SiO2 (quartz, least principal value) by measurement -> Abbe number 71.3
SiO2 (amorphous, d line, F and C lines, 293 K) by measurement -> Abbe number 67.7
ZnSe (for 8-12 um infrared band, not visible) by measurement -> Abbe number 58
KBr (293 K) by measurement -> Abbe number 33.4
BeF2 (amorphous) by measurement -> Abbe number 107
P2O5 (amorphous, d line) by measurement -> Abbe number 61
CaF2 (infrared Abbe number for 3-5 micron band) by measurement -> Abbe number 22
CaF2 (Fm-3m, fluorite) by measurement -> Abbe number 95.2
NaCl (infrared, from indices at 8, 10 and 12 um) by measurement -> Abbe number 19.8
CaF2 by measurement -> Abbe number 95.15